Experimental results

compound & method & hole mobility [cm²/(V s)] \\
\hline
GaAs (pure material, phonon-limited, 300 K) & experiment & 400 \\
Si (amorphous, hydrogenated a-Si:H, 298 K) & experiment & 0.01 \\
Si (intrinsic, high purity, 298 K) & experiment & 500 \\
Zr (Hall, 298 K) & experiment & 3 \\